## Dy (in the basal plane, 80 K)
Experimental results
thermal conductivity: 12 W/(m K)

## Fe (673 K)
Experimental results
thermal conductivity: 47.45 W/(m K)